Values from experiment

Measurements on P (red, relative to white phosphorus, 298 K) yield a formation enthalpy of -4.17 kcal/mol. Measurements on BaSO3 (298 K) yield a formation enthalpy of -281.9 kcal/mol.